Experimental results

compound, source, resistivity [μΩ cm]
Cu (900 K), measured, 5.5
"La0.7Sr0.3MnO3 (rhombohedral perovskite, approximate)", measured, 1000
Ni (298 K), measured, 6.6
Ag0.97Pd0.03 (composition converted from weight percent), measured, 2.9
W (300 K), measured, 5.76
"Al0.99Cu0.01 (polycrystal, solid solution, quenched from 500 C solution treatment, 293 K)", measured, 3.55
"Ga (ideal, residual resistivity subtracted, 250 K)", measured, 12.3
Pt0.552Rh0.448 (293 K), measured, 19
Co2Si (film), measured, 100
"Ag (Fm-3m, fcc, 273 K)", measured, 1.49
"Cu (polycrystal, d.c., drawn waveguide metal)", measured, 1.78
"Fe (pure bulk, 300 K)", measured, 9.98
Pt (373 K), measured, 13.6
"Mg (P63/mmc, hcp, in the basal plane, 293 K)", measured, 4.5
CrB (298 K), measured, 20
Cu (bulk), measured, 1.55
"Hg (solid, 100 K)", measured, 7.89
"Pt (polycrystal, 273.2 K)", measured, 9.81
NbC (293 K), measured, 34
"K (Im-3m, bcc, 293.15 K)", measured, 7.2
"SrRuO3 (film, high-quality film, approximate, 298 K)", measured, 300
"Ta (polycrystal, 99.9% pure wire, vacuum annealed at 1000 C, 333 K)", measured, 15.01
"Ag (electrolytic, 90 K)", measured, 0.39
"MoB (Cmcm, β)", measured, 25